Measured properties

Measurements on Pd0.403Ag0.597 (293 K) yield a thermal conductivity of 46 W/(m K).